Task: give the experimental result for CaSe (Fm-3m, B1, 298 K).
Answer: standard entropy 69.9 J/(mol K)

Q: What standard entropy has been measured for CuSO4 (Pnma, orthorhombic, 298 K)?
A: 113.3 J/(mol K).

Q: What standard entropy has been measured for KCl (298 K)?
A: 82.73 J/(mol K).

Q: What standard entropy has been measured for S (α (orthorhombic), 298.15 K)?
A: 31.8 J/(mol K).